Laboratory data

Experiments find that Mo2C (hexagonal densely packed) has a formation enthalpy of -11 kcal/mol.

Experiments find that Sm2O3 (monoclinic, 298.15 K) has a formation enthalpy of -433.9 kcal/mol.

Experiments find that Na2HPO4(H2O)7 (298 K) has a formation enthalpy of -913.4 kcal/mol.

Experiment gives Hg(NO3)2(H2O)0.5 (298 K) a formation enthalpy of -93 kcal/mol.